Laboratory data

Q: What linear thermal expansion coefficient has been measured for HfO2 (monoclinic, 1273 K)?
A: 5.3 10⁻⁶/K.

Task: give the experimental result for SiC (ceramic, typical engineering ceramic, 293 to 673 K).
Answer: linear thermal expansion coefficient 3.5 10⁻⁶/K

Q: What linear thermal expansion coefficient has been measured for TeO2 (amorphous)?
A: 15.5 10⁻⁶/K.

Task: give the experimental result for Tl (P63/mmc, hcp (α), mean over directions, 313 K).
Answer: linear thermal expansion coefficient 30.2 10⁻⁶/K

Task: give the experimental result for Al2O3(H2O)3 (α-Al2O3·3H2O, along perpendicular to (100), 298 to 373 K).
Answer: linear thermal expansion coefficient 13.1 10⁻⁶/K

Task: give the experimental result for Ti (100 K).
Answer: linear thermal expansion coefficient 4.4 10⁻⁶/K

Q: What linear thermal expansion coefficient has been measured for SiC (ceramic, dense sintered, 298 to 1273 K)?
A: 4.8 10⁻⁶/K.

Task: give the experimental result for La2O3 (P-3m1, A-rare earth structure, 298 to 1053 K).
Answer: linear thermal expansion coefficient 11.9 10⁻⁶/K

Task: give the experimental result for InAs (300 K).
Answer: linear thermal expansion coefficient 4.5 10⁻⁶/K

Q: What linear thermal expansion coefficient has been measured for Gd2Zr2O7 (mean value)?
A: 11.5 10⁻⁶/K.

Task: give the experimental result for Cu (close packed cubic, 298 to 1273 K).
Answer: linear thermal expansion coefficient 21.5 10⁻⁶/K

Q: What linear thermal expansion coefficient has been measured for YLiF4 (I41/a, Nd-doped laser crystal, along c, 273 to 523 K)?
A: 8 10⁻⁶/K.

Q: What linear thermal expansion coefficient has been measured for AlN (P63mc, wurtzite, in the basal plane, 700 K)?
A: 4.95 10⁻⁶/K.

Q: What linear thermal expansion coefficient has been measured for NaBr (300 K)?
A: 42 10⁻⁶/K.

Task: give the experimental result for B.
Answer: linear thermal expansion coefficient 6 10⁻⁶/K

Q: What linear thermal expansion coefficient has been measured for Al (polycrystal, sintered sample, 300 to 850 K)?
A: 23.79 10⁻⁶/K.